{"formula": "Cu (fcc, commercial purity)", "source": "experimental", "Young's modulus [GPa]": 124}
{"formula": "Si3N4 (ceramic, pressureless sintered)", "source": "experimental", "Young's modulus [GPa]": 314}
{"formula": "SrTiO3", "source": "experimental", "Young's modulus [GPa]": 264}
{"formula": "Ge10As40Se50 (amorphous)", "source": "experimental", "Young's modulus [GPa]": 20.5}
{"formula": "CaF2", "source": "experimental", "Young's modulus [GPa]": 114}
{"formula": "Si3N4 (whisker)", "source": "experimental", "Young's modulus [GPa]": 390}
{"formula": "Si3N4 (ceramic, commercial substrate, likely contains sintering aids)", "source": "experimental", "Young's modulus [GPa]": 310}
{"formula": "Mo (film, sputtered, 0.8 um thick)", "source": "experimental", "Young's modulus [GPa]": 311}
{"formula": "TiB2", "source": "experimental", "Young's modulus [GPa]": 549}
{"formula": "La0.85Ca0.15CrO3 (ceramic)", "source": "experimental", "Young's modulus [GPa]": 150}
{"formula": "Ti (unalloyed commercial titanium, 473 K)", "source": "experimental", "Young's modulus [GPa]": 95.5}
{"formula": "ZrH1.01 (1000 K)", "source": "experimental", "Young's modulus [GPa]": 44}
{"formula": "Al (Fm-3m, polycrystal, fcc, 298 K)", "source": "experimental", "Young's modulus [GPa]": 69}
{"formula": "ZrB2 (P6/mmm, ceramic, >95% dense)", "source": "experimental", "Young's modulus [GPa]": 490}
{"formula": "Cu (polycrystal, rolled and recrystallized, textured, along rolling direction)", "source": "experimental", "Young's modulus [GPa]": 70}
{"formula": "MgO (ceramic, dense, grain size 1-3 um, 298 K)", "source": "experimental", "Young's modulus [GPa]": 323}
{"formula": "TiNi (unimplanted, at 150 nm depth)", "source": "experimental", "Young's modulus [GPa]": 56}
{"formula": "NaCl (polycrystal, cubic, polycrystalline average calculated from single-crystal elastic data, 293 K)", "source": "experimental", "Young's modulus [GPa]": 38}
{"formula": "Mg (polycrystal, 98.5% purity, sintered and hot extruded)", "source": "experimental", "Young's modulus [GPa]": 45}
{"formula": "Pu (tension)", "source": "experimental", "Young's modulus [GPa]": 107}
{"formula": "Al2O3 (ceramic, approximately 5% porosity)", "source": "experimental", "Young's modulus [GPa]": 365}
{"formula": "Li (83 K)", "source": "experimental", "Young's modulus [GPa]": 11.47}
{"formula": "TiC (density 4.5 g/cm3, 293 K)", "source": "experimental", "Young's modulus [GPa]": 350}
{"formula": "Al2O3 (ceramic, 99.5% pure sintered)", "source": "experimental", "Young's modulus [GPa]": 390}
{"formula": "Ti9Zr9NbTa (polycrystal, as-cast, arc-melted)", "source": "experimental", "Young's modulus [GPa]": 57}
{"formula": "Ta4AlC3", "source": "experimental", "Young's modulus [GPa]": 324}
{"formula": "ZrN (cubic, 293 K)", "source": "experimental", "Young's modulus [GPa]": 397}
{"formula": "Al (along [111])", "source": "experimental", "Young's modulus [GPa]": 77}
{"formula": "W (Im-3m, bcc, along [111])", "source": "experimental", "Young's modulus [GPa]": 389}
{"formula": "NaCl (rock salt, approximate value)", "source": "experimental", "Young's modulus [GPa]": 39}
{"formula": "Mo2C (293 K)", "source": "experimental", "Young's modulus [GPa]": 533.48}
{"formula": "Fe80P13C7 (amorphous, 298 K)", "source": "experimental", "Young's modulus [GPa]": 122}